Reported measurements

[measured] Al(NO3)3(H2O)9: formation enthalpy = -3758 kJ/mol
[measured] BeCl2 (298 K): formation enthalpy = -468.6 kJ/mol